Laboratory data

compound	unit cell (lab-measured)
La2CuO4 (orthorhombic, 300 K)	a = 5.34 Å, b = 5.41 Å, c = 13.14 Å